Reported measurements

## Fe (Im-3m, α, for C, 623 to 1123 K)
Lab-measured results
activation energy of diffusion: 18.5 kcal/mol

## U (Im-3m, γ, for Ni, 1053 to 1353 K)
Lab-measured results
activation energy of diffusion: 15.7 kcal/mol

## KAlSi3O8 (C2/m, orthoclase, natural Or94 grains, cylindrical diffusion model, for K, along ac plane, 873 to 1073 K)
Lab-measured results
activation energy of diffusion: 68.2 kcal/mol

## Nb0.0226Zr0.9774 (polycrystal, for Nb, 1173 to 1433 K)
Lab-measured results
activation energy of diffusion: 38.8 kcal/mol

## Ni (0.08 at.% Al, for Al, 1073 to 1193 K)
Lab-measured results
activation energy of diffusion: 59.5 kcal/mol

## Ge (for As, 773 to 973 K)
Lab-measured results
activation energy of diffusion: 55.7 kcal/mol

## Ag (for Sb, 923 to 1223 K)
Lab-measured results
activation energy of diffusion: 39.4 kcal/mol

## Zr0.9Mo0.1 (polycrystal, for Zr, 1473 to 1773 K)
Lab-measured results
activation energy of diffusion: 49 kcal/mol